Laboratory data

formula	Debye temperature (experimental) [K]
InP (F-43m, zinc blende, elastic)	303
Ti0.6Mo0.4 (Im-3m, bcc (β), calorimetric)	365
K (elastic, 298 K)	92
NbC (Fm-3m, NaCl type, diffraction, 298 K)	637
KCl (from elastic constants at ordinary temperatures, elastic)	227
Ti3Ir (Pm-3n, A15)	238
Kr (solid, low-temperature value)	72
Cr (Im-3m, bcc)	630
Bi2Sr2CaCu2O8 (ceramic, low-temperature limit, calorimetric)	253
ZnO	416
Tb	188
GaAs (F-43m, zincblende, calorimetric, 100 K)	351
Si (Fd-3m, diamond, below 4 K)	658
Er (from heat capacity at T near half the Debye temperature, calorimetric)	165
FeS2 (low-temperature limit, calorimetric)	645
NiSc2 (fcc, extrapolated to 0 K, calorimetric)	352
La (from data near half the Debye temperature, calorimetric)	130
Hg (solid, low-temperature limit, calorimetric)	71.9
Dy (from specific heat at T near half the Debye temperature, calorimetric)	155
ErSb	237
Al (approximate, calorimetric)	430
KNiF3 (Pm-3m, cubic perovskite, from Hill-average sound velocities, elastic, 298 K)	478
C36Cs (from low-temperature T^3 term, calorimetric)	300
Ag (θ_D(-2), from the inverse-second frequency moment)	211
RbI (from specific heat at T near half the Debye temperature, calorimetric)	115
TiN (film)	580
GaSb (F-43m, zincblende, calorimetric, 200 K)	274
Se (75 K)	150
Mg2SiO4 (elastic, 700 K)	738
Al (fitted from about one third of Debye temperature up to it, resistivity)	395
Fe (295 K)	400
F2 (solid, calorimetric, 0 to 15 K)	78